Experiments find that Ti (polycrystal, β, for Al, 1223 to 1573 K) has a diffusion prefactor D0 of 0.0012 cm²/s.

Experiment gives V (Im-3m, bcc, dilute limit, for T) a diffusion prefactor D0 of 0.00056 cm²/s.

Experiment gives GaP (below 950 C, for Mn) a diffusion prefactor D0 of 2.1e+09 cm²/s.

Experiments find that Ag (infinite dilution, for In) has a diffusion prefactor D0 of 0.41 cm²/s.

Experiments find that V0.01Zr0.99 (polycrystal, for V, 1166 to 1480 K) has a diffusion prefactor D0 of 3e-05 cm²/s.

Experiments find that Ho (polycrystal, for C, 873 to 1430 K) has a diffusion prefactor D0 of 0.028 cm²/s.

Experiment gives Sn (I41/amd, β, for Sn, in the basal plane, 451 to 495 K) a diffusion prefactor D0 of 1.4 cm²/s.

Experiment gives Fe (γ, limit of 0 wt% Mn, carbon-free, for Mn, 1223 to 1723 K) a diffusion prefactor D0 of 0.486 cm²/s.

Experiment gives W (for S, 2153 to 2453 K) a diffusion prefactor D0 of 2.17e-05 cm²/s.

Experiments find that Pb0.88Sn0.12 (polycrystal, for Ag, 423 to 573 K) has a diffusion prefactor D0 of 0.022 cm²/s.

Experiments find that InAs (F-43m, zincblende, for S) has a diffusion prefactor D0 of 6.78 cm²/s.

Experiment gives TiO2 (slightly reduced, in 0.001-760 torr O2, for O, 983 to 1573 K) a diffusion prefactor D0 of 0.002 cm²/s.